Experimental results

Measurements on PbO (red, 298 K) yield a formation enthalpy of -52.4 kcal/mol.
Measurements on YCl3 (298 K) yield a formation enthalpy of -234.8 kcal/mol.
By experiment, one obtains for K2Mn(SO4)2(H2O)4 (298 K) a formation enthalpy of -884 kcal/mol.
Measurements on Pb3O4 (298 K) yield a formation enthalpy of -175 kcal/mol.
Measurements on Na3P (P63/mmc, Na3As type) yield a formation enthalpy of -32 kcal/mol.
Measurements on HfCl4 (298 K) yield a formation enthalpy of -237 kcal/mol.
Measurements on KCr(SO4)2 (298 K) yield a formation enthalpy of -562 kcal/mol.
By experiment, one obtains for Nd2O3 a formation enthalpy of -435.1 kcal/mol.